Reported measurements

composition, source, band gap [eV]
"CuInS0.5Se1.5 (film, chalcopyrite, spray-pyrolysed)", lab-measured, 1.0
"WSe2 (indirect, bulk)", lab-measured, 1.3
La2GeSe5, lab-measured, 1.68
"Ga0.5In0.5P (CuPt-ordered, ordered alloy, smallest gap observed, 298 K)", lab-measured, 1.85
"CuInS2 (direct, 298 K)", lab-measured, 1.53
ZrO2 (approximate), lab-measured, 5.5
"InP (lightly doped, 300 K)", lab-measured, 1.3
Li2SrSiS4 (tetragonal), lab-measured, 3.94
ZnS (direct), lab-measured, 3.7
InAs (low-temperature value), lab-measured, 0.42
"ZnS (F-43m, zincblende, direct, approximate)", lab-measured, 3.72
"FeSi2 (β, direct, approximate)", lab-measured, 0.85
AgCl, lab-measured, 3.25
"GaN (P63mc, wurtzite, approximate)", lab-measured, 3.4
"GaN (film, cubic, band-to-band emission energy, GaN grown in U-grooves on Si(100), cathodoluminescence, 280 K)", lab-measured, 3.22
"InAs (9e+16 carriers per cm³, direct, n-type, luminescence peak energy, photoluminescence, 77 K)", lab-measured, 0.41
Ga0.81In0.19As (film), lab-measured, 1.15
ZnTe (approximate), lab-measured, 2.3
Cu2Se, lab-measured, 1.3
"AlN (P63mc, 2H wurtzite, direct)", lab-measured, 6.3
"InAs (direct, 0 K)", lab-measured, 0.41
"Bi2S3 (orthorhombic, direct, 300 K)", lab-measured, 1.52
"Sn (α, direct, 300 K)", lab-measured, 0.0
"ZnTe (cubic (Td), direct)", lab-measured, 2.39
"InP (F-43m, zincblende, 0 K)", lab-measured, 1.41
"BeSe (adamantine, 300 K)", lab-measured, 4.3
BiCuTeO (approximate value), lab-measured, 0.4
"CuInSe2 (I-42d, film, chalcopyrite, direct, wavelength modulated absorption, 100 K)", lab-measured, 0.98
"CrSi2 (thermal gap, Hall effect vs temperature)", lab-measured, 0.3
Na3RbHg2Ge2S8 (orthorhombic), lab-measured, 2.76
Ga2O3 (direct), lab-measured, 4.9
"CdS (cubic, direct, 300 K)", lab-measured, 2.55